Measured properties

composition, source, unit cell
"Zn2In2S5 (hexagonal, polytype III_a)", experimental, c = 46.27 Å